Chromium gallium carbide is a metallic conductor, and has no band gap.

Cr5B3 is a metallic conductor, and has no band gap.